| formula | activation energy of diffusion [kJ/mol], lab-measured |
|---|---|
| SiO2 (β-tridymite, 18O tracer, in 0.21 at oxygen, for O, 1343 to 1553 K) | 195 |
| Cu0.996In0.004 (polycrystal, for Cu, 1005 to 1145 K) | 220 |